Values from experiment

InAs (heavy holes) | lab-measured | hole mass 0.6 m_e
ZnS | lab-measured | hole mass 0.59 m_e
GaP (p-type, cyclotron mass, B along [111], heavy holes, 77 K) | lab-measured | hole mass 0.54 m_e
PbS (Fm-3m, halite, density-of-states) | lab-measured | hole mass 0.1 m_e
Te (transverse mass, p-type extrinsic samples, ellipsoidal band model, in the basal plane, 77 K) | lab-measured | hole mass 0.15 m_e
CrSi2 (P6222, C40, density-of-states) | lab-measured | hole mass 3.2 m_e
Si (light holes, 4 K) | lab-measured | hole mass 0.16 m_e
InAs (F-43m, zinc blende, heavy hole, along [111]) | lab-measured | hole mass 0.43 m_e
GaAs (valence band mass) | lab-measured | hole mass 0.45 m_e
Ge (approximate, anisotropy ignored, heavy holes) | lab-measured | hole mass 0.3 m_e
SnS (Pnma, orthorhombic, density-of-states) | lab-measured | hole mass 0.95 m_e
Si (valence band top at k=0, heavy holes) | lab-measured | hole mass 0.5 m_e
CuInSe2 (I-42d, chalcopyrite, heavy holes, 300 K) | lab-measured | hole mass 0.71 m_e
GaSb | lab-measured | hole mass 0.28 m_e
PbSe (transverse, 298 K) | lab-measured | hole mass 0.047 m_e
GaSb (light holes, 300 K) | lab-measured | hole mass 0.05 m_e
Ge (Fd-3m, diamond, density-of-states, 298 K) | lab-measured | hole mass 0.4 m_e
InSb (density-of-states, 298 K) | lab-measured | hole mass 0.43 m_e
InSb (F-43m, zinc blende, split-off, approximate) | lab-measured | hole mass 0.11 m_e
CuCl (F-43m, zincblende) | lab-measured | hole mass 2 m_e
PbSe (L valley, transverse, 298 K) | lab-measured | hole mass 0.047 m_e
Si (conductivity) | lab-measured | hole mass 0.39 m_e
InSb (heavy holes) | lab-measured | hole mass 0.39 m_e
InP (F-43m, zincblende, heavy holes, 110 K) | lab-measured | hole mass 0.6 m_e